Experimental results

SiC (whisker) | experimental | density 3.18 g/cm³
Ca5Si6O16(OH)2(H2O)2 (C2221, riversideite) | experimental | density 2.64 g/cm³
Mn5(VO4)2(OH)4 (C2/m, reppiaite, measured specific gravity) | experimental | density 3.92 g/cm³
GaPrTe3 (hexagonal) | experimental | density 6.58 g/cm³
PbTe (solid at the melting point) | experimental | density 7.69 g/cm³
LaNi5 | experimental | density 8.3 g/cm³
Ta2N (hexagonal L'3) | experimental | density 15.86 g/cm³
Ni2FeAs2 (oregonite, X-ray density) | experimental | density 6.92 g/cm³